Values from experiment

Q: What density has been measured for As (gray form)?
A: 5.73 g/cm³.

Q: What density has been measured for OsB2?
A: 12.828 g/cm³.

Task: give the experimental result for Ni (printed as specific gravity).
Answer: density 8.9 g/cm³

Q: What density has been measured for ZrO2 (powder, baddeleyite, pigment, specific gravity)?
A: 5.69 g/cm³.

Task: give the experimental result for H6TeO6 (β).
Answer: density 3.17 g/cm³

Q: What density has been measured for PuOI (tetragonal, 293 K)?
A: 8.46 g/cm³.

Q: What density has been measured for MgB2 (hexagonal, theoretical density)?
A: 2.63 g/cm³.

Q: What density has been measured for Ba3Co2Fe24O41 (Z-type)?
A: 5.35 g/cm³.